Measured properties

InI3 (monoclinic) | experimental | standard entropy 209 J/(mol K)
Al (298.15 K) | experimental | standard entropy 28.275 J/(mol K)
Sm2O3 (monoclinic, 298 K) | experimental | standard entropy 151.04 J/(mol K)
Na2MoO4(H2O)2 (298 K) | experimental | standard entropy 241 J/(mol K)